Reported measurements

Measurements on PbS (298 K) yield a heat capacity of 49 J/(mol K).
Measurements on Ti (hexagonal) yield a heat capacity of 25.2 J/(mol K).
By experiment, one obtains for CoFe2O4 (298 K) a heat capacity of 152.58 J/(mol K).
By experiment, one obtains for Mg3Si4O10(OH)2 (talc, mean over 32-212 F, 273 to 373 K) a heat capacity of 332 J/(mol K).
By experiment, one obtains for Ir (Fm-3m, fcc, 273 K) a heat capacity of 24.8 J/(mol K).
Measurements on Cu3P (298 K) yield a heat capacity of 87.8 J/(mol K).
Measurements on Hf (298 K) yield a heat capacity of 25.7 J/(mol K).
By experiment, one obtains for H2O (ice, 273 K) a heat capacity of 36.93 J/(mol K).
Measurements on Hf (P63/mmc, hcp, 298 K) yield a heat capacity of 25.7 J/(mol K).
By experiment, one obtains for BaCl2 (mean over 0-100 C, 273 to 373 K) a heat capacity of 79.2 J/(mol K).
Measurements on AgMg (290 to 373 K) yield a heat capacity of 48.8 J/(mol K).
Measurements on ZnCl2 yield a heat capacity of 79.8 J/(mol K).